Values from experiment

compound	band gap (experimental) [eV]
NaInS2	2.3